Q: What density has been measured for BiOCl (P4/nmm, bismoclite, calculated from X-ray cell)?
A: 7.7 g/cm³.

Q: What density has been measured for KOsNCl4(H2O)2 (Cmc21, X-ray density)?
A: 3.2 g/cm³.

Task: give the experimental result for W (fibre).
Answer: density 19 g/cm³

Task: give the experimental result for MgFe2O4 (Fd-3m, spinel).
Answer: density 4.5 g/cm³

Q: What density has been measured for Mg3(PO4)2 (P21/c, farringtonite, measured specific gravity)?
A: 2.7 g/cm³.

Task: give the experimental result for Hf (Im-3m, bcc, 2273 K).
Answer: density 13 g/cm³

Q: What density has been measured for FeCr2O4 (spinel)?
A: 4.9 g/cm³.

Task: give the experimental result for Ti2ZrHf0.5VNb0.5Al (polycrystal, B2, as-cast, 298 K).
Answer: density 6.1 g/cm³

Task: give the experimental result for Pb9Sb10S23ClO0.5 (pillaite, calculated from X-ray cell).
Answer: density 5.8 g/cm³

Q: What density has been measured for NH4Cl (sal ammoniac, cubic)?
A: 1.5 g/cm³.

Q: What density has been measured for FeSiO3 (orthoferrosilite)?
A: 4 g/cm³.

Q: What density has been measured for SrF2 (Fm-3m, fluorite, directly measured, not X-ray density)?
A: 4.2 g/cm³.

Q: What density has been measured for MgSO4(H2O) (kieserite)?
A: 2.6 g/cm³.

Q: What density has been measured for Mg2Al4Si5O18 (cordierite)?
A: 2.5 g/cm³.

Task: give the experimental result for BaAl2Si2O8 (C2/c, celsian, calculated from lattice constants).
Answer: density 3.4 g/cm³

Task: give the experimental result for SiO2 (amorphous, silica glass, true density).
Answer: density 2.2 g/cm³

Q: What density has been measured for Al2O3 (ceramic, purity above 99.5%)?
A: 4 g/cm³.

Q: What density has been measured for Na2MnCl4 (Pbam, Sr2PbO4 type)?
A: 2.5 g/cm³.

Task: give the experimental result for ZrSiO4 (metamict zircon, metamict, bulk density, 298 K).
Answer: density 4.5 g/cm³

Q: What density has been measured for CaCO3 (Pnma, aragonite, specific gravity)?
A: 2.9 g/cm³.

Q: What density has been measured for FeCl2 (R-3m, lawrencite, 298 K)?
A: 3.2 g/cm³.

Q: What density has been measured for Ce(IO3)3 (calculated X-ray density)?
A: 5.3 g/cm³.

Task: give the experimental result for InSb (298 K).
Answer: density 5.8 g/cm³

Q: What density has been measured for Zn2SiO4 (willemite, specific gravity of mineral)?
A: 4 g/cm³.

Q: What density has been measured for Cd(IO3)2 (298 K)?
A: 6.5 g/cm³.

Task: give the experimental result for Sb (printed as specific gravity, 293 K).
Answer: density 6.7 g/cm³

Task: give the experimental result for TlClO3 (R3m, trigonal).
Answer: density 5.5 g/cm³

Q: What density has been measured for SnNb3S6 (hexagonal, Sn-intercalated NbS2, calculated from X-ray cell)?
A: 4.7 g/cm³.

Q: What density has been measured for As (metallic, trigonal)?
A: 5.7 g/cm³.

Task: give the experimental result for Mg5(CO3)4(OH)2(H2O)4 (hydromagnesite).
Answer: density 2.3 g/cm³

Task: give the experimental result for MgCO3(H2O)5 (P21/c, lansfordite).
Answer: density 1.7 g/cm³

Task: give the experimental result for Cu3SbS4 (famatinite).
Answer: density 4.6 g/cm³